| formula | standard entropy [cal/(mol K)], lab-measured |
|---|---|
| Ag2SeO4 | 48.3 |